Reported measurements

Ni (polycrystal, fcc, 99.97% min purity commercial nickel, 300 K) by measurement -> resistivity 7.48 μΩ cm
Mo (2273 K) by measurement -> resistivity 62 μΩ cm
Cu (hard-drawn wire, 293 K) by measurement -> resistivity 1.77 μΩ cm
As (grey, 298 K) by measurement -> resistivity 25.6 μΩ cm
TiB2 (printed as conductivity, 298 K) by measurement -> resistivity 5.88 μΩ cm
Ti3GeC2 (ceramic) by measurement -> resistivity 28.6 μΩ cm
WSi2 (film, co-evaporated, sintered at 1000 °C) by measurement -> resistivity 27 μΩ cm
WSi2 (silicide on bulk Si) by measurement -> resistivity 12 μΩ cm
Yb (residual resistivity subtracted, 80 K) by measurement -> resistivity 10.8 μΩ cm
NbC0.45 (hexagonal, 293 K) by measurement -> resistivity 158 μΩ cm
ZrB2 (Czochralski crystal, 298 K) by measurement -> resistivity 13 μΩ cm
Bi (373 K) by measurement -> resistivity 160.8 μΩ cm
Ni80Cr20 by measurement -> resistivity 103 μΩ cm
Cu0.0304Au0.9696 (273 K) by measurement -> resistivity 3.4 μΩ cm
TiB2 (298 K) by measurement -> resistivity 6.6 μΩ cm
WSi2 by measurement -> resistivity 70 μΩ cm